Measured properties

composition	unit cell (lab-measured)
Sr0.8La1.2Mn2O5 (brownmillerite)	a = 5.419 Å, b = 16.621 Å, c = 11.032 Å
PbMoO4 (wulfenite)	a = 5.412 Å, c = 12.103 Å
Hg2SnS2Br2 (monoclinic)	a = 9.356 Å, b = 8.028 Å, c = 10.63 Å
CuS (covellite, hexagonal)	a = 3.792 Å, c = 16.34 Å
Dy2O2Bi (I4/mmm, ThCr2Si2 type)	a = 3.876 Å, c = 13.233 Å
SiO2 (β-quartz)	a = 4.999 Å
(PbSe)1(MoSe2)1 (film, misfit layer compound, annealed at 400 C, layer stacking repeat)	c = 12.658 Å
CuY3GeS7 (hexagonal)	a = 9.835 Å, c = 5.765 Å
NaH3(SeO3)2 (I, alternative axes a'=a+c, b'=-b, c'=-c, 298 K)	a = 10.345 Å, b = 4.844 Å, c = 5.787 Å
Nb0.511Zr0.430Ta0.059 (bcc, as cast)	a = 3.422 Å
Zr(Al0.75Co0.25)2 (P63/mmc, C14)	a = 5.218 Å, c = 8.536 Å
Sc2Ga2CuO7 (P63/mmc, (2,1)-type)	a = 3.303 Å, c = 28.12 Å
Cu5Pb2(TeO6)2(OH)2 (timroseite, orthorhombic)	a = 5.2 Å, b = 9.623 Å, c = 11.534 Å
NdFe4As12 (Im-3, filled skutterudite)	a = 8.309 Å
K2U2O7 (R-3m)	a = 3.96 Å, c = 19.82 Å
YCoO3 (orthorhombic)	a = 5.143 Å, b = 5.434 Å, c = 7.373 Å
UGa (orthorhombic)	b = 7.6 Å, c = 9.42 Å
Al20Li20Mg10Sc20Ti30 (powder, fcc, as-milled, nanocrystalline, 12 nm grains)	a = 4.323 Å
CdTiO3 (orthorhombic perovskite)	a = 5.305 Å, b = 5.421 Å, c = 7.618 Å
MnO	a = 4.445 Å
Tb(Co0.84Mo0.16)12 (I4/mmm, ThMn12 type)	a = 8.415 Å, c = 4.711 Å
Fe11.5Mn11.5Y6 (Fm-3m, Mn23Th6 type, 295 K)	a = 12.188 Å
Pb3O4 (P42/mbc, minium)	a = 8.8 Å, c = 6.56 Å
Rb2Mo6Te6 (P63/m)	a = 9.812 Å